Tl4SnSe3 | experimental | melting point 433 °C
Cs3Bi2Cl9 (incongruent) | experimental | melting point 580 °C
NiSb | experimental | melting point 1158 °C
SiCl4 | experimental | melting point -67 °C
Ca | experimental | melting point 851 °C
Ce2O2S | experimental | melting point 1890 °C
Cu2MnSnS4 (tetragonal, reported as congruent) | experimental | melting point 909 °C
SmI3 (R-3, FeCl3 type) | experimental | melting point 850 °C
U6Ni (incongruent, peritectic decomposition) | experimental | melting point 754 °C
Re | experimental | melting point 3190 °C
CrP | experimental | melting point 1359 °C
YbF2 | experimental | melting point 1407 °C